Experimental results

[experimental] HgO (yellow form): formation enthalpy = -21.6 kcal/mol
[experimental] PbO2 (298 K): formation enthalpy = -65.6 kcal/mol
[experimental] HgCd3: formation enthalpy = -0.74 kcal/mol
[experimental] InAs (298 K): formation enthalpy = -14 kcal/mol
[experimental] OsCl3 (298 K): formation enthalpy = -45.5 kcal/mol
[experimental] MoB2 (P6/mmm, AlB2 type, 298 K): formation enthalpy = -23 kcal/mol
[experimental] FeBr3 (R-3, BiI3 type, 298 K): formation enthalpy = -63.5 kcal/mol
[experimental] NH4HS (298 K): formation enthalpy = -37.5 kcal/mol
[experimental] Na2SO4 (V, 298 K): formation enthalpy = -330.9 kcal/mol
[experimental] UAl2 (298 K): formation enthalpy = -23.6 kcal/mol
[experimental] Ni(NO3)2 (298 K): formation enthalpy = -102.2 kcal/mol
[experimental] Ni3C (298 K): formation enthalpy = 9 kcal/mol
[experimental] PuOCl (tetragonal): formation enthalpy = -223.6 kcal/mol
[experimental] ZnSO4 (zinkosite, 298 K): formation enthalpy = -234.5 kcal/mol
[experimental] UO3 (α, 298 K): formation enthalpy = -291.8 kcal/mol
[experimental] CuSO4: formation enthalpy = -183 kcal/mol
[experimental] NH4HCO3 (291 K): formation enthalpy = -202.8 kcal/mol
[experimental] ThC (298.15 K): formation enthalpy = -29.6 kcal/mol
[experimental] MnCl2 (298 K): formation enthalpy = -112.3 kcal/mol
[experimental] ZrB2 (298.15 K): formation enthalpy = -78 kcal/mol
[experimental] HBO2 (I, 298.15 K): formation enthalpy = -192.3 kcal/mol
[experimental] KOH: formation enthalpy = -102.76 kcal/mol
[experimental] Re2O7 (298 K): formation enthalpy = -297.5 kcal/mol
[experimental] Cr(H2O)6Cl3 (298 K): formation enthalpy = -579 kcal/mol